Values from experiment

By experiment, one obtains for MgSiO3 (R-3, ilmenite, adiabatic, Voigt-Reuss-Hill average, 298 K) a bulk modulus of 212 GPa.
Measurements on MgSiO3 (Pnma, perovskite, isothermal, K' assumed 4, 298 K) yield a bulk modulus of 247 GPa.
By experiment, one obtains for ScAlO3 (Pnma, orthorhombic perovskite, 298 K) a bulk modulus of 232 GPa.
By experiment, one obtains for Sr5Al2Sb6 a bulk modulus of 37 GPa.
By experiment, one obtains for Zr (extrapolated to 0 K) a bulk modulus of 97 GPa.
By experiment, one obtains for MgAl2O4 (Fd-3m, spinel, adiabatic, 298 K) a bulk modulus of 197 GPa.
Measurements on Fe60Ni20B20 (amorphous, metallic glass, derived from measured elastic constants, 298 K) yield a bulk modulus of 206 GPa.
By experiment, one obtains for Hf (P63/mmc, polycrystal, hcp, 298 K) a bulk modulus of 109 GPa.
By experiment, one obtains for TiO2 (P42/mnm, rutile, 298 K) a bulk modulus of 222 GPa.
Measurements on PbTe (polycrystal, cubic, isotropic average from single-crystal data, 293 K) yield a bulk modulus of 41 GPa.
Measurements on NiS2 (vaesite, isothermal, linear P-V fit to 4 GPa) yield a bulk modulus of 109 GPa.
Measurements on MgO (periclase, VRH aggregate from single-crystal moduli, 298 K) yield a bulk modulus of 163 GPa.
Measurements on Nd2SrAl2O7 yield a bulk modulus of 140 GPa.
By experiment, one obtains for CaF2 (P63/mmc, Ni2In type) a bulk modulus of 118 GPa.
Measurements on Al (isothermal, 913 K) yield a bulk modulus of 57 GPa.
By experiment, one obtains for NiBr2 a bulk modulus of 27 GPa.
Measurements on Ni (Fm-3m, fcc) yield a bulk modulus of 179 GPa.
Measurements on Fe (ε, high-pressure phase, extrapolated to zero pressure, 298 K) yield a bulk modulus of 165 GPa.
Measurements on Dy yield a bulk modulus of 38 GPa.
By experiment, one obtains for BN (3-coordinated) a bulk modulus of 37 GPa.
Measurements on NaCl (Fm-3m, NaCl-structure, 800 K) yield a bulk modulus of 16 GPa.
By experiment, one obtains for MnF2 a bulk modulus of 86 GPa.
By experiment, one obtains for Al4C3 a bulk modulus of 233 GPa.
By experiment, one obtains for GaN (Fm-3m, NaCl type, bulk material, high-pressure phase, zero-pressure value from compression data) a bulk modulus of 208 GPa.